Measurements on TiC (for W, 2403 to 2573 K) yield an activation energy of diffusion of 115 kcal/mol.